Reported measurements

According to lab measurements, Ca2Al(PO4)2OH (bearthite, monoclinic, calculated from X-ray cell) has a density of 3.25 g/cm³.
According to lab measurements, Ar (Fm-3m, fcc, at low temperature) has a density of 1.623 g/cm³.
According to lab measurements, MgAl2O4 (Fd-3m, spinel, natural gem crystal) has a density of 3.59 g/cm³.
In the laboratory, Lu2(SO4)3(H2O)8 (directly measured density) shows a density of 3.23 g/cm³.